composition & method & formation enthalpy [kcal/mol] \\
\hline
ScF3 (298 K) & experiment & -396 \\